Experimental results

composition & method & unit cell \\
\hline
Na6ZnTi4(Si2O6)4O4(H2O)4 (kukisvumite) & experiment & a = 28.89 Å, b = 8.6 Å, c = 5.22 Å \\
K2TiSi6O15 (davanite) & experiment & a = 7.272 Å, b = 7.48 Å, c = 6.91 Å \\